Reported measurements

Experiments find that Sm2S3 (type A) has a density of 5.9 g/cm³. Experiment gives NiF2 (298 K) a density of 4.7 g/cm³.